formula & method & ordered moment [μB] \\
\hline
YBaMn2O5.5 (square pyramidal Mn3+ site, for Mn, along a) & experiment & 3.5 \\
Er2Ti2O7 (Fd-3m, pyrochlore, for Er, 0.05 K) & experiment & 3 \\
CoO (rock salt, for Co) & experiment & 3.8 \\
URhGe (approximate value, for U, along c) & experiment & 0.4 \\
Co2GaMn (Fm-3m, L2_1, for Co) & experiment & 0.5 \\
Fe3Se4 (C2/m, powder, monoclinic, pseudo NiAs type, Fe(1) site, 2(c), for Fe, 4.2 K) & experiment & 2.89 \\
ErFe2H3.5 (saturation, T near 0 K; negative means opposite to rare earth, for Er) & experiment & 4.9 \\
CuCr2Se4 (Fd-3m, spinel, B site, for Cr, 298 K) & experiment & 2.3179 \\